Experiments find that Fe (P63/mmc, ε, to α, onset on decreasing pressure, 543 K) has a transition pressure of 8.3 GPa.

Experiments find that NaClO3 (IV, to III, 408 K) has a transition pressure of 3.52 GPa.

Experiments find that Bi (II (monoclinic), to phase III (bct), 300 K) has a transition pressure of 2.8 GPa.

Experiment gives SrSiO3 (pseudowollastonite, to walstromite structure, approximate) a transition pressure of 4 GPa.